Values from experiment

- CdTiO3 (R-3, polycrystal, ilmenite structure): transverse speed of sound (experimental) 3.23 km/s